Experimental results

compound, source, resistivity [μΩ cm]
Ag0.9494Pd0.0506 (350 K), experimental, 4
Au (DC), experimental, 2.4
"Mo (bcc, 273 K)", experimental, 5.2
"Pb (99.73% Pb, 298 K)", experimental, 21
"Cr (A2, 293 K)", experimental, 13
Mg (293 K), experimental, 4.6
"Fe0.65Ni0.35 (polycrystal, nominal 36% Ni by weight, annealed)", experimental, 80
"Al (film, annealed film, 298 K)", experimental, 2.7
Cr2B5 (293 K), experimental, 73
"Ni0.444Fe0.311Co0.245 (Perminvar, nominal 45Ni-30Fe-25Co taken as wt%)", experimental, 19
"Tl (printed as electrical conductivity, 293 K)", experimental, 16
"Fe (α, bcc, 293 K)", experimental, 9.7